Laboratory data

Q: What unit cell has been measured for YBa2Cu3O7 (orthorhombic, oxygen content given only as 7-x)?
A: a = 3.823 Å, b = 3.886 Å.

Q: What unit cell has been measured for K2NbO3F (K2NiF4 type)?
A: a = 3.956 Å, c = 13.67 Å.

Task: give the experimental result for In2S3 (α, cubic, spinel-like Al2O3 type).
Answer: unit cell a = 5.37 Å

Q: What unit cell has been measured for LiFe0.5Ti0.5O2 (LiFeO2 structure)?
A: a = 4.137 Å.

Task: give the experimental result for La2NiO4.
Answer: unit cell a = 3.86 Å, c = 12.65 Å

Task: give the experimental result for BeTe (F-43m, zincblende).
Answer: unit cell a = 5.63 Å

Q: What unit cell has been measured for Rb4C60 (bct)?
A: a = 11.962 Å, c = 11.022 Å.

Task: give the experimental result for NaNbO3 (orthorhombic perovskite).
Answer: unit cell a = 5.512 Å, b = 5.577 Å, c = 3.885 Å

Q: What unit cell has been measured for Pr3I(SiS4)2 (monoclinic)?
A: a = 15.866 Å, b = 7.793 Å, c = 10.812 Å.

Task: give the experimental result for Li2Mn2O4 (I41/amd, tetragonal).
Answer: unit cell a = 5.649 Å, c = 9.198 Å

Q: What unit cell has been measured for Sr(Co0.5Nb0.5)O3?
A: a = 3.93 Å.

Task: give the experimental result for Fe0.78Ni0.19Co0.03Sb1.71As0.26Te0.03 (seinäjokite).
Answer: unit cell a = 3.19 Å, b = 5.81 Å, c = 6.49 Å

Task: give the experimental result for La3InS6 (La3InS6 type).
Answer: unit cell a = 16.92 Å

Q: What unit cell has been measured for K5Hg7 (K5Hg7 type, oP48)?
A: a = 10.06 Å, b = 19.45 Å, c = 8.34 Å.

Task: give the experimental result for AgAlTe2 (I-42d, chalcopyrite).
Answer: unit cell a = 6.308 Å, c = 11.854 Å

Q: What unit cell has been measured for MgLa (Pm-3m, CsCl type)?
A: a = 3.963 Å.

Task: give the experimental result for BaAl(PO4)(OH)2(H2O) (krasnovite).
Answer: unit cell a = 8.939 Å, b = 5.669 Å, c = 11.073 Å

Task: give the experimental result for Hg0.5Pb0.5Ba2Ca4Cu5O12 (tetragonal).
Answer: unit cell a = 3.853 Å, c = 22.172 Å

Q: What unit cell has been measured for MnZn7?
A: a = 2.76 Å, c = 4.41 Å.

Task: give the experimental result for NiO (Fm-3m, rock salt, 299 K).
Answer: unit cell a = 4.177 Å

Q: What unit cell has been measured for Cl (iodine structure)?
A: a = 6.29 Å, b = 4.5 Å, c = 8.21 Å.

Q: What unit cell has been measured for ICN (hexagonal)?
A: a = 6.87 Å, c = 6.02 Å.

Q: What unit cell has been measured for NdScO3 (orthorhombic)?
A: a = 5.575 Å, b = 5.776 Å, c = 8.003 Å.

Task: give the experimental result for Fe (Fm-3m, γ, fcc, approximate, high temperature near 1083 C).
Answer: unit cell a = 3.652 Å